Values from experiment

composition, source, bulk modulus [GPa]
"BeO (polycrystal, 293 K)", experimental, 224
"Ca3Al2Si3O12 (Ia-3d, grossular, isothermal, Reuss, from equation of state, 298 K)", experimental, 167
"ZrO2 (ZrO2 type, 7-coordinated)", experimental, 210
"KCl (isothermal, 650 K)", experimental, 13
"RuO2 (P42/mnm, rutile, isothermal, K' fixed at 4, 298 K)", experimental, 270
Pu (298 K), experimental, 48
"Mg3Si4O10(OH)2 (talc, isothermal, Birch-Murnaghan fit)", experimental, 36
KClO4, experimental, 19
"(Mg0.92Fe0.072)2SiO4 (olivine, adiabatic, Hill average of single-crystal constants, 298 K)", experimental, 129
Tb (measurement temperature between 1 and 300 K), experimental, 40
Xe (solid), experimental, 3.6
CO2 (I), experimental, 6.1
SiO2 (quartz), experimental, 38
"Mg2SiO4 (Imma, wadsleyite, adiabatic)", experimental, 172
"MnO (isothermal, from adiabatic modulus, 300 K)", experimental, 147
"Ba2Si2TiO8 (fresnoite, adiabatic, 298 K)", experimental, 78
"Al2O3 (R-3c, corundum)", experimental, 253
"AgGaSe2 (I-42d, chalcopyrite)", experimental, 60
"V (from single-crystal elastic constants, 298 K)", experimental, 154
"MgO (Fm-3m, periclase, adiabatic, 298 K)", experimental, 163
"Mo (polycrystal, 293 K)", experimental, 261
"CsBr (from single-crystal elastic constants, 260 K)", experimental, 16
"Pb0.47Sn0.53Te (Fm-3m, NaCl type, 298 K)", experimental, 48
"Mg0.8Fe0.2SiO3 (orthorhombic pyroxene, adiabatic, 298 K)", experimental, 104